Measurements on Tb2O3 (B-type) yield a unit cell of a = 14.04 Å, b = 3.541 Å, c = 8.725 Å.

Measurements on Al18Si12N8O39 (X-phase, monoclinic, monoclinic cell) yield a unit cell of a = 9.728 Å, b = 8.404 Å, c = 9.572 Å.

Measurements on (NH4)3Ir(NO2)6 yield a unit cell of a = 10.75 Å.

By experiment, one obtains for HfAl (B33) a unit cell of a = 3.24 Å, b = 10.803 Å, c = 4.278 Å.